## ZnS (F-43m, sphalerite, Cu-doped, Hall, 700 K)
Measured results
hole mobility: 5 cm²/(V s)

## Si (film, p-type evaporated film, 3.5 um thick, below 1000 C, approximate, 298 K)
Measured results
hole mobility: 50 cm²/(V s)

## InP (F-43m, zincblende, acceptor density about 1e15 cm-3, 300 K)
Measured results
hole mobility: 180 cm²/(V s)

## C (diamond, Hall, 600 K)
Measured results
hole mobility: 250 cm²/(V s)

## ZnSe (film, 4e+16 carriers per cm³, p-type, N-doped epilayer, Hall, 293 K)
Measured results
hole mobility: 39 cm²/(V s)